TaMoN (P4/nmm, Z phase, filled θ-CuTi type) | experimental | unit cell a = 3.081 Å, c = 7.8 Å
Pb2Cu(AsO4)(MoO4)(OH) (molybdofornacite) | experimental | unit cell a = 8.1 Å, c = 17.65 Å
Sn2.7Pb0.3Bi2Se6 (orthorhombic) | experimental | unit cell a = 21.365 Å, b = 4.19 Å, c = 13.741 Å
LiTmO2 (I41/amd, tetragonal, α-LiFeO2 type) | experimental | unit cell a = 4.405 Å, c = 10.15 Å
La0.7Sr0.3MnO3 (pseudocubic, pseudocubic cell) | experimental | unit cell a = 3.88 Å
MnF3 (powder, monoclinic, VF3 type, 291 K) | experimental | unit cell a = 8.904 Å, b = 5.037 Å, c = 13.448 Å
Na2B4O7(H2O)5 (tincalconite, hexagonal axes) | experimental | unit cell a = 11.22 Å, c = 21.17 Å
NbSi2 (P6222, C40) | experimental | unit cell a = 4.8 Å, c = 6.59 Å
Pt3Al (Pm-3m, Cu3Au type) | experimental | unit cell a = 3.876 Å
BaAg2SnSe4 (powder) | experimental | unit cell a = 7.07 Å, b = 7.45 Å, c = 8.29 Å
SiC (hexagonal α, 298 K) | experimental | unit cell a = 3.082 Å
YbGaCoO4 (R-3m, (1,1)-type) | experimental | unit cell a = 3.418 Å
Er3Al5O12 (Ia-3d, garnet) | experimental | unit cell a = 11.993 Å
KGaSb4 (orthorhombic) | experimental | unit cell a = 10.348 Å, b = 4.203 Å, c = 17.823 Å
Ag2BaSnSe4 (orthorhombic) | experimental | unit cell a = 7.115 Å
Cr2AlC (P63/mmc) | experimental | unit cell a = 2.86 Å, c = 12.8 Å
GaPO4 (powder) | experimental | unit cell a = 4.92 Å
EuBr2 (P4/n, tetragonal) | experimental | unit cell a = 11.571 Å, c = 7.088 Å
YBa2Cu3O6.96 (powder, orthorhombic, slight instrument misalignment in cryostat, 120 K) | experimental | unit cell a = 3.813 Å, b = 3.878 Å, c = 11.641 Å
BaNiO3 (hexagonal) | experimental | unit cell a = 5.629 Å, c = 4.811 Å
Ni2MnGa (14M martensite, pseudo-orthorhombic cell, nominal composition) | experimental | unit cell a = 6.19 Å, b = 5.8 Å, c = 5.53 Å
Sm4Ge3S12 (R3c, rhombohedral R3c, hexagonal axes) | experimental | unit cell a = 19.19 Å, c = 7.95 Å
FeAl2O4 (Fd-3m, spinel, after 850 C anneal, inversion 0.163) | experimental | unit cell a = 8.156 Å
Fe (Fm-3m, γ, fcc, high-temperature phase) | experimental | unit cell a = 3.66 Å